Laboratory data

[measured] Cu (liquidus, 99.95% Cu): melting point = 1084.5 °C
[measured] CsBi4Te6: melting point = 545 °C
[measured] ZrO2 (approximate value): melting point = 2700 °C
[measured] HgPb2 (body-centred tetragonal): melting point = 145 °C
[measured] MgSO4(H2O)7: melting point = 48.4 °C
[measured] Mg2GeO4: melting point = 1854 °C
[measured] Ca3SiO5 (hatrurite, incongruent): melting point = 2150 °C
[measured] Rb (bcc): melting point = 38.8 °C
[measured] SeBrCl3: melting point = 190 °C
[measured] In (freezing point, IPTS-68 scale): melting point = 156.63 °C
[measured] Cr3C2: melting point = 1830 °C
[measured] ZrO2: melting point = 2660 °C
[measured] La2.1Pb2Bi5.9S14 (orthorhombic, congruent, approximate): melting point = 800 °C
[measured] BF3: melting point = -127 °C
[measured] RbI: melting point = 641 °C
[measured] Y (distilled Y): melting point = 1525 °C